Reported measurements

Experiment gives MnO (1s, for O) a core-level binding energy of 531 eV.

Experiment gives Al2O3 (film, 2p, 0.8 nm interlayer in HfO2 gate stack on Si, shifted by interface dipole and band bending, for Al) a core-level binding energy of 75.45 eV.

Experiments find that SiO2 (amorphous, 2p, for Si) has a core-level binding energy of 103.7 eV.

Experiments find that Al2SiO5 (kyanite, 2p, referenced to C 1s at 285.0 eV, for Al) has a core-level binding energy of 74.9 eV.

Experiment gives Tc (3d3/2, for Tc) a core-level binding energy of 257.6 eV.

Experiments find that Sb (3d3/2, for Sb) has a core-level binding energy of 537.5 eV.

Experiment gives Tm (4d, for Tm) a core-level binding energy of 180 eV.

Experiments find that Si ((001) face, 7.5e+14 carriers per cm³, 2p3/2, p-type, under thermal SiO2, includes surface band bending, for Si) has a core-level binding energy of 99.34 eV.

Experiments find that Ag2SO4 (3d5/2, for Ag) has a core-level binding energy of 368.3 eV.

Experiments find that Gd (4p1/2, for Gd) has a core-level binding energy of 286 eV.

Experiments find that LaMnO3.15 (powder, perovskite, 1s, lowest-energy component, C 1s at 284.8 eV, for O, 298 K) has a core-level binding energy of 529.3 eV.

Experiment gives MnO (O 1s, average of database entries, for O) a core-level binding energy of 529.8 eV.

Experiment gives Na2SeS4O6 (Se 3d (3/2, 5/2 unresolved), for Se) a core-level binding energy of 56.1 eV.

Experiment gives U (5d3/2, for U) a core-level binding energy of 102.7 eV.

Experiment gives Bi2Ti2O7 (Fd-3m, powder, pyrochlore, 4f5/2, C 1s at 284.68 eV, for Bi) a core-level binding energy of 164.58 eV.

Experiments find that ZrO2 (3d5/2, for Zr) has a core-level binding energy of 182 eV.

Experiments find that Fe2O3 (Fe 2p3/2, for Fe) has a core-level binding energy of 711 eV.

Experiment gives TiAl ((111) face, Al 2p or 2p3/2 (not specified), metallic component, oxidised at 923 K, for Al) a core-level binding energy of 72.2 eV.

Experiments find that Cs (3p3/2, for Cs) has a core-level binding energy of 998 eV.

Experiment gives MgO (O 1s, for O) a core-level binding energy of 529.5 eV.

Experiments find that Zr0.82Y0.18O1.91 (film, cubic, 3d5/2, Y2O3-stabilised ZrO2, fired at 1000 C, for Zr) has a core-level binding energy of 182.2 eV.

Experiment gives B2O3 (film, B 1s, relative to Fermi level, for B) a core-level binding energy of 193 eV.

Experiment gives KPF6 (3p, charging-corrected, relative to vacuum, for K) a core-level binding energy of 22.9 eV.

Experiments find that V (2p3/2, relative to Fermi level, for V) has a core-level binding energy of 512.1 eV.